- Si (for B, 1673 K): solid solubility (measured) 5e+20 per cm³
- CdTe (maximum, at maximum Cd pressure, for Sn, 1190 K): solid solubility (measured) 5.6e+19 per cm³
- GaP (for N, 1743 K): solid solubility (measured) 4e+17 per cm³
- Si (for Fe, 1473 K): solid solubility (measured) 1.5e+16 per cm³
- Si (maximum, for P): solid solubility (measured) 1e+21 per cm³
- SiC (growth on (000-1) face, for Ga, 2573 K): solid solubility (measured) 7e+18 per cm³
- SiC (maximum, grown by LTLPE, for Al): solid solubility (measured) 7e+20 per cm³
- Si (for B, 1473 K): solid solubility (measured) 4e+20 per cm³